Values from experiment

When PbI2 (at 589 nm, in the basal plane) is measured, the refractive index is 2.8.
When LiB3O5 (Pna21, at 589.3 nm, least principal value) is measured, the refractive index is 1.576.
Researchers measured GaAs (at 413.2 nm, 298 K) and found that its refractive index is 4.509.
When SrTiO3 (at 600 nm) is measured, the refractive index is 2.4028.